{"formula": "CdY2S4 (Fd-3m, spinel, calculated from X-ray cell)", "source": "lab-measured", "density [g/cm³]": 3.94}
{"formula": "As2Te3 (amorphous)", "source": "lab-measured", "density [g/cm³]": 5.53}
{"formula": "Cu0.530Ni0.470 (nominal Cu-45 wt% Ni)", "source": "lab-measured", "density [g/cm³]": 8.9}
{"formula": "RhSb3 (Im-3, CoAs3 type, bracketed value, consistent with X-ray cell)", "source": "lab-measured", "density [g/cm³]": 7.96}